{"formula": "NH4MnCl3 (Pm-3m, cubic perovskite, 298 K)", "source": "measured", "density [g/cm³]": 2.35}
{"formula": "Ag6.504Hg0.912GeSe6 (β, cubic, calculated from X-ray cell)", "source": "measured", "density [g/cm³]": 7.333}
{"formula": "NH4Nd(SO4)2(H2O)4 (P21/c, directly measured)", "source": "measured", "density [g/cm³]": 2.584}
{"formula": "Ho2O3 (bcc)", "source": "measured", "density [g/cm³]": 8.36}
{"formula": "Cu2ZnSiTe4 (I-42m, stannite, 300 K)", "source": "measured", "density [g/cm³]": 5.77}
{"formula": "K2Cu(SO4)2(H2O)6 (P21/c, cyanochroite, calculated from unit cell)", "source": "measured", "density [g/cm³]": 2.223}
{"formula": "ZnO (300 K)", "source": "measured", "density [g/cm³]": 5.66}
{"formula": "BaCO3 (witherite, mineral, given as specific gravity)", "source": "measured", "density [g/cm³]": 4.3}
{"formula": "TlAl(SO4)2(H2O)12 (alum)", "source": "measured", "density [g/cm³]": 2.33}
{"formula": "Lu2SiO5 (0.22% Ce-doped)", "source": "measured", "density [g/cm³]": 7.4}
{"formula": "Tm (hcp)", "source": "measured", "density [g/cm³]": 9.318}
{"formula": "C (graphite, printed as specific gravity)", "source": "measured", "density [g/cm³]": 2.3}
{"formula": "BaMg(CO3)2 (norsethite, calculated from X-ray cell)", "source": "measured", "density [g/cm³]": 3.84}
{"formula": "TlH2PO4 (β, monoclinic)", "source": "measured", "density [g/cm³]": 4.726}
{"formula": "K (initial density of shock-wave samples)", "source": "measured", "density [g/cm³]": 0.862}
{"formula": "Hg(OH)2(HgSO4)2(H2O) (monoclinic, from X-ray cell)", "source": "measured", "density [g/cm³]": 6.17}
{"formula": "U (Im-3m, γ, bcc, high-temperature phase, stable 774-1132 C)", "source": "measured", "density [g/cm³]": 18.06}
{"formula": "Zr (P6/mmm, ω)", "source": "measured", "density [g/cm³]": 6.59}
{"formula": "NH4Cl (sal-ammoniac)", "source": "measured", "density [g/cm³]": 1.519}
{"formula": "(NH4)3F(MoO(O2)F4) (Pbca, directly measured density)", "source": "measured", "density [g/cm³]": 2.09}
{"formula": "C (C60 fullerite, fcc)", "source": "measured", "density [g/cm³]": 1.72}
{"formula": "USiO4 (I41/amd, coffinite, zircon type, from X-ray cell)", "source": "measured", "density [g/cm³]": 7.185}
{"formula": "In0.08Sb0.08Zn0.92S0.92 (F-43m, powder, sphalerite, calculated from lattice parameter, 293 K)", "source": "measured", "density [g/cm³]": 4.5654}
{"formula": "Mg3(BO3)2 (Pnnm, kotoite, calculated from cell)", "source": "measured", "density [g/cm³]": 3.09}
{"formula": "NaBF3OH (293 K)", "source": "measured", "density [g/cm³]": 2.46}
{"formula": "GdPS (Pnma, X-ray density)", "source": "measured", "density [g/cm³]": 6.03}
{"formula": "Ca3Fe4(OH)6(H2O)3(AsO4)4 (C2/c, arseniosiderite)", "source": "measured", "density [g/cm³]": 3.58}
{"formula": "NbO2 (tetragonal, X-ray density, 298 K)", "source": "measured", "density [g/cm³]": 5.951}
{"formula": "SiO2 (P43212, α-cristobalite)", "source": "measured", "density [g/cm³]": 2.32}
{"formula": "B4C", "source": "measured", "density [g/cm³]": 2.517}
{"formula": "Hf (P63/mmc, hcp, 293 K)", "source": "measured", "density [g/cm³]": 13.31}
{"formula": "C (P63/mmc, graphite, X-ray density, 288 K)", "source": "measured", "density [g/cm³]": 2.267}